Values from experiment

Experiment gives GdTe (Fm-3m, NaCl type (B1), for Gd-Te) a bond length of 3.07 Å.
Experiment gives FeO (high-spin, stoichiometric FeO, for Fe-O) a bond length of 2.1615 Å.
Experiments find that MoCl5 (C2/m, NbCl5 type, bridging Cl, for Mo-Cl) has a bond length of 2.53 Å.
Experiments find that CrBr2 (distorted CdI2 type, four short bonds of Jahn-Teller distorted octahedron, for Cr-Br) has a bond length of 2.54 Å.
Experiments find that Cs2Mo6S6 (P63/m, powder, Tl2Mo6Se6 type, within Mo3 triangle, for Mo-Mo) has a bond length of 2.641 Å.
Experiments find that SiF4 (for Si-F) has a bond length of 1.6 Å.
Experiment gives La0.9Rh4Sb10.2Sn1.8 (polycrystal, filled skutterudite, Sb site shared with Sn, for Rh-Sb) a bond length of 2.61 Å.
Experiment gives Ce (Fm-3m, α, A1 (fcc), for Ce-Ce, 77 K) a bond length of 3.43 Å.
Experiments find that Na2Ru(NO)(OH)(NO2)4 (N of NO2 group, for Ru-N) has a bond length of 2.079 Å.
Experiment gives Po (cubic, for Po-Po) a bond length of 3.34 Å.
Experiment gives SbSBr (Pnma, BiSCl type, for Sb-S) a bond length of 2.49 Å.
Experiments find that CoSb2 (P21/c, arsenopyrite type, shorter, bonding metal-metal distance, for Co-Co, 298 K) has a bond length of 3.01 Å.
Experiment gives HgO (zigzag chain structure, for Hg-O) a bond length of 2.03 Å.
Experiments find that Sb (α, hR2, for Sb-Sb, 298 K) has a bond length of 2.908 Å.
Experiment gives CrO3 (shorter of the listed distances for this pair, for Cr-O) a bond length of 1.6 Å.
Experiments find that CaSi (Cmcm, CrB type, for Si-Si) has a bond length of 2.47 Å.
Experiments find that KCu2(H3O2)(SO4)2 (C2/m, shortest of three distances, for K-O) has a bond length of 2.7284 Å.
Experiments find that W (β (cubic), for W-W) has a bond length of 2.53 Å.
Experiments find that RbLiF2 (mean of 8 distances, for Rb-F) has a bond length of 2.95 Å.
Experiment gives Ca5(PO4)3Cl (apatite, mean over PO4 tetrahedron, for P-O) a bond length of 1.534 Å.
Experiments find that SmMgF4 (Cmcm, for Sm-F) has a bond length of 2.416 Å.
Experiment gives V2O3 (R-3c, corundum type, shorter of two distances, for V-O) a bond length of 1.96 Å.
Experiments find that CoNb4P (P4/mcc, Nb4CoSi type, for Co-Nb) has a bond length of 2.61 Å.
Experiments find that NdBa2Cu3O6.85 (Pmmm, orthorhombic, Ba-O(3), for Ba-O) has a bond length of 2.942 Å.